Reported measurements

Experiments find that Na (standard enthalpy of atomisation from the element's standard state, not 0 K energy) has a cohesive energy of 107.5 kJ/mol.
Experiments find that Sc (enthalpy of atomisation at 298 K, 298 K) has a cohesive energy of 389 kJ/mol.
Experiments find that Po (standard sublimation enthalpy, 298 K) has a cohesive energy of 147 kJ/mol.
Experiment gives K (sublimation enthalpy) a cohesive energy of 90 kJ/mol.
Experiments find that Na (enthalpy of atomisation at 298.15 K, 298 K) has a cohesive energy of 108.43 kJ/mol.
Experiment gives Mn (enthalpy of formation of the gas at 298.15 K, 298.15 K) a cohesive energy of 280.7 kJ/mol.
Experiments find that Te (standard enthalpy of atomization at 298 K, 298 K) has a cohesive energy of 199 kJ/mol.
Experiment gives Sc (enthalpy of atomisation) a cohesive energy of 377.9 kJ/mol.
Experiment gives Co (heat of atomization at 298 K, 298 K) a cohesive energy of 425 kJ/mol.
Experiments find that Sc (sublimation enthalpy to atoms at 298 K, 298 K) has a cohesive energy of 377.8 kJ/mol.
Experiment gives S (standard enthalpy of atomisation, not 0 K, 298 K) a cohesive energy of 276.98 kJ/mol.
Experiment gives Eu (enthalpy of atomisation at 298 K, 298 K) a cohesive energy of 177.4 kJ/mol.
Experiment gives Bi (atomisation enthalpy at 298 K from standard-state element, 298 K) a cohesive energy of 209.6 kJ/mol.
Experiment gives Hf (enthalpy of atomization from standard state, 298 K) a cohesive energy of 621 kJ/mol.
Experiments find that Pd (Fm-3m, fcc) has a cohesive energy of 380.16 kJ/mol.
Experiment gives C (graphite, heat of atomization) a cohesive energy of 718 kJ/mol.
Experiment gives Mg (enthalpy of atomisation at 298 K, not 0 K, 298 K) a cohesive energy of 147.1 kJ/mol.
Experiment gives Bi (sublimation enthalpy to atoms at 298 K, 298 K) a cohesive energy of 209.6 kJ/mol.
Experiments find that Cu (Fm-3m, fcc, heat of sublimation at 298 K, 298 K) has a cohesive energy of 337.6 kJ/mol.
Experiment gives Cs (sublimation enthalpy to atoms) a cohesive energy of 78 kJ/mol.
Experiment gives GeS a cohesive energy of 715 kJ/mol.
Experiments find that K (sublimation enthalpy) has a cohesive energy of 90.8 kJ/mol.
Experiment gives LiAlH4 (298 K) a cohesive energy of 1472.7 kJ/mol.
Experiment gives Ru (enthalpy of atomisation at 298 K, 298 K) a cohesive energy of 669 kJ/mol.